La2PbSe4
Band-gap energy: 1.26 eV

CuLa3GeSe7
Band-gap energy: 2.0 eV